Laboratory data

[experimental] Mg (polycrystal, not well substantiated): work function = 3.7 eV
[experimental] Er (polycrystal): work function = 3 eV
[experimental] Cu: work function = 4.8 eV
[experimental] Ba3Yb4O9 (thermionic, 1300 K): work function = 2.3 eV
[experimental] Fe (Fm-3m, γ, fcc, above about 910 C transition): work function = 4.2 eV
[experimental] Ag (average of many determinations): work function = 4.3 eV
[experimental] MoO3 (film, 100 A film evaporated in situ on MAPbI3, n-doped by oxygen vacancies): work function = 6.8 eV
[experimental] Ag: work function = 4.7 eV